When Al2O3 (R-3c, powder, corundum) is measured, the unit cell is a = 4.756 Å.